Reported measurements

compound, source, unit cell
"LaOCl (P4/nmm, PbFCl type)", experimental, "a = 4.11 Å, c = 6.86 Å"
LiRhGeO4 (spinel), experimental, a = 8.39 Å
"Al2Pu (Fd-3m, MgCu2 type, Pu-rich)", experimental, a = 7.84 Å
"HoB4 (tetragonal MB4 type, 298 K)", experimental, "a = 7.087 Å, c = 4.008 Å"
Ca5(PO4)3OH (hexagonal), experimental, a = 9.417 Å
Tl2Ba2Ca2Cu3O10 (tetragonal), experimental, a = 3.85 Å
VP (NiAs type), experimental, a = 3.18 Å
Bi2Sr2CaCu2O8 (orthorhombic), experimental, "a = 5.408 Å, b = 5.413 Å, c = 30.871 Å"
K3Pd(SO3)2HBr2, experimental, "a = 15.29 Å, b = 10.51 Å, c = 7.13 Å"
Rb2RhF6 (trigonal), experimental, "a = 5.9 Å, c = 4.8 Å"
Ba9Os3N10 (orthorhombic), experimental, "a = 10.88 Å, b = 8.08 Å, c = 29.8 Å"
"NaTaO3 (powder, orthorhombic, Pcmn setting)", experimental, "a = 5.513 Å, b = 7.751 Å, c = 5.494 Å"